Measured properties

In the laboratory, C (Fd-3m, diamond, natural type IIa) shows a hole mobility of 2100 cm²/(V s).
According to lab measurements, Ge (Fd-3m, diamond, intrinsic or unintentionally doped, 300 K) has a hole mobility of 1900 cm²/(V s).
According to lab measurements, Se0.5Te0.5 (trigonal, along c) has a hole mobility of 17 cm²/(V s).
According to lab measurements, Cu2S (300 K) has a hole mobility of 24 cm²/(V s).
In the laboratory, ZnS (high purity, 300 K) shows a hole mobility of 10 cm²/(V s).
In the laboratory, CuInSe2 (film, 4.1e+14 carriers per cm³, p-type, close-spaced vapor transport layer) shows a hole mobility of 80 cm²/(V s).
In the laboratory, Ag2SnSe3 (1e+18 carriers per cm³, 300 K) shows a hole mobility of 910 cm²/(V s).
According to lab measurements, InP (p-type, Hall, 77 K) has a hole mobility of 1200 cm²/(V s).